Values from experiment

| compound | heat of fusion [kJ/mol], experimental |
|---|---|
| Ca (beta, cubic) | 8.66 |
| Bi (rhombohedral) | 10.84 |
| CaSiO3 | 59.87 |
| Hg (solid, at the melting point) | 2.33 |